According to lab measurements, GdPd2Si2 (I4/mmm, ThCr2Si2 type) has a Néel temperature of 16.7 K.

According to lab measurements, CrAu4 has a Néel temperature of 380 K.

According to lab measurements, HoAu (Pm-3m, CsCl type) has a Néel temperature of 10 K.

According to lab measurements, UO2 has a Néel temperature of 30.44 K.

In the laboratory, Ca4Mn3O10 shows a Néel temperature of 125 K.

According to lab measurements, CeIn3 (Pm-3m, AuCu3 type) has a Néel temperature of 10 K.

According to lab measurements, U(Pt0.95Pd0.05)3 has a Néel temperature of 6 K.

According to lab measurements, Li0.05Mn0.95Se (Fm-3m, NaCl type) has a Néel temperature of 83 K.

In the laboratory, Fe2O3 (Cr2O3 type) shows a Néel temperature of 950 K.

According to lab measurements, FeI2 has a Néel temperature of 10 K.

According to lab measurements, Ca3CrN3 has a Néel temperature of 240 K.

According to lab measurements, V3O5 (monoclinic, low-temperature) has a Néel temperature of 70 K.

In the laboratory, RbCoF3 shows a Néel temperature of 101 K.

In the laboratory, RbFeCl3(H2O)2 (three-dimensional ordering of chain compound) shows a Néel temperature of 11.96 K.

In the laboratory, Mn1.85Cr0.15O3 (upper of two transitions) shows a Néel temperature of 72 K.

In the laboratory, NpPt3 (sample 1, resistance kink) shows a Néel temperature of 29 K.

In the laboratory, Sr2CoReO6 (perovskite) shows a Néel temperature of 60 K.

According to lab measurements, Cr1.95Fe0.05Al has a Néel temperature of 603 K.

In the laboratory, Er3Ga5O12 shows a Néel temperature of 0.789 K.

In the laboratory, MnO (fcc) shows a Néel temperature of 122 K.

In the laboratory, TbFeO3 (Pnma, ordering of Tb sublattice) shows a Néel temperature of 8.3 K.

According to lab measurements, TbFeO3 has a Néel temperature of 647 K.

According to lab measurements, Ce0.8La0.2Ru2Si2 (I4/mmm, ThCr2Si2 type) has a Néel temperature of 6 K.

According to lab measurements, TbMnO3 (perovskite) has a Néel temperature of 41 K.